Measured properties

Q: What formation enthalpy has been measured for As2O3 (298 K)?
A: -155 kcal/mol.

Q: What formation enthalpy has been measured for Li2SiO3 (amorphous)?
A: -374 kcal/mol.